- Dy (P63/mmc, hcp): Curie temperature (experimental) 89.5 K
- Gd2Co17 (R-3m, Th2Zn17 type): Curie temperature (experimental) 1199 K
- La2NiMnO6 (double perovskite): Curie temperature (experimental) 275 K
- Co2VGa (Fm-3m, L2_1 Heusler): Curie temperature (experimental) 352 K
- Zn0.5Ge0.5Fe2O4 (Fd-3m, spinel, approximate, prepared at 950 C in evacuated silica): Curie temperature (experimental) 250 K
- (La0.75Tb0.25)0.667Ca0.333MnO3 (Pnma, orthorhombic perovskite, GdFeO3 type): Curie temperature (experimental) 70 K
- La0.667Sr0.333CoO3: Curie temperature (experimental) 227 K
- La0.67Ba0.22Sr0.11MnO3: Curie temperature (experimental) 342.12 K
- VFe2O3F (Fd-3m, spinel): Curie temperature (experimental) 593 K
- Ga0.926Mn0.074As (F-43m, film, 2.6e+20 carriers per cm³, zincblende, p-type, ferromagnetic behaviour observed below this temperature): Curie temperature (experimental) 60 K
- Nd0.5Sr0.5MnO3 (Imma, approximate; becomes charge-ordered antiferromagnet below about 150 K): Curie temperature (experimental) 250 K
- Ni74Al16Fe10 (Pm-3m, powder, L1_2, ordered state, after heating ball-milled powder, at 2 kOe): Curie temperature (experimental) 570 K
- Co (bulk): Curie temperature (experimental) 1400 K
- Au0.799Mn0.201: Curie temperature (experimental) 377 K
- MnFe2O4 (spinel, fast cooled under 60 kbar): Curie temperature (experimental) 620 K
- La0.7Sr0.3MnO3 (approximate value): Curie temperature (experimental) 380 K
- MnNiFeO4: Curie temperature (experimental) 600 K
- TlNiF3: Curie temperature (experimental) 129 K
- Cd0.98Fe0.02Cr2S4: Curie temperature (experimental) 96 K
- Cu2MnIn (Heusler): Curie temperature (experimental) 506 K
- Cu0.55Mn0.25Zn0.2Fe2O4 (oxygen-treated): Curie temperature (experimental) 583 K
- Cu2MnSn: Curie temperature (experimental) 530 K
- Ho1.3Cd: Curie temperature (experimental) 30 K
- LiTbF4 (I41/a, scheelite): Curie temperature (experimental) 2.885 K